LiIO3 (in the basal plane, 400 K) by measurement -> linear thermal expansion coefficient 28 10⁻⁶/K
Ag (polycrystal, 293 to 773 K) by measurement -> linear thermal expansion coefficient 20.7 10⁻⁶/K
SrTiO3 (supplier value, listed for cooling from 750 °C) by measurement -> linear thermal expansion coefficient 9 10⁻⁶/K
Mg (293 to 573 K) by measurement -> linear thermal expansion coefficient 28.3 10⁻⁶/K
Ho (in the basal plane, 293 K) by measurement -> linear thermal expansion coefficient 3.5 10⁻⁶/K
ZrSi (approximate, read from graph, 473 to 1273 K) by measurement -> linear thermal expansion coefficient 8 10⁻⁶/K
Y2O3 (Ia-3, C-type rare earth, approximate common value for several sesquioxides, 933 to 1803 K) by measurement -> linear thermal expansion coefficient 9.4 10⁻⁶/K
CeS by measurement -> linear thermal expansion coefficient 12.3 10⁻⁶/K
Ir0.616Rh0.384 (polycrystal, 25 wt% Rh, 2083 K) by measurement -> linear thermal expansion coefficient 9.44 10⁻⁶/K
TiC (NaCl type, 283 to 373 K) by measurement -> linear thermal expansion coefficient 7.8 10⁻⁶/K
ThO2 (Fm-3m, fluorite) by measurement -> linear thermal expansion coefficient 9.32 10⁻⁶/K
Fe (293 to 373 K) by measurement -> linear thermal expansion coefficient 11.55 10⁻⁶/K
SiO2 (amorphous, quartz glass substrate) by measurement -> linear thermal expansion coefficient 0.5 10⁻⁶/K
KGa11O17 (β-alumina type, along c, 298 to 663 K) by measurement -> linear thermal expansion coefficient 7.3 10⁻⁶/K
ZrB2 (293 to 2478 K) by measurement -> linear thermal expansion coefficient 8.3 10⁻⁶/K
Si by measurement -> linear thermal expansion coefficient 2.4 10⁻⁶/K
Cu (commercial copper, 313 K) by measurement -> linear thermal expansion coefficient 16.78 10⁻⁶/K
AlN (powder, along a, 298 K) by measurement -> linear thermal expansion coefficient 2.9 10⁻⁶/K
BaB2O4 (α, along a) by measurement -> linear thermal expansion coefficient 0.5 10⁻⁶/K
SiO2 (quartz, along c) by measurement -> linear thermal expansion coefficient 8 10⁻⁶/K
BN (ceramic, hexagonal, hot isostatically pressed) by measurement -> linear thermal expansion coefficient 4.1 10⁻⁶/K
GaAs (773 K) by measurement -> linear thermal expansion coefficient 7 10⁻⁶/K
Pr0.8Sr0.2Fe0.8Co0.2O3 (perovskite, 1073 K) by measurement -> linear thermal expansion coefficient 12.8 10⁻⁶/K
Ni (commercial purity, 99.5% Ni, 298 to 373 K) by measurement -> linear thermal expansion coefficient 13.3 10⁻⁶/K